formula	superconducting temperature (experimental) [K]
Nb3Bi (Pm-3n, A15, listed as high pressure and temperature)	3.05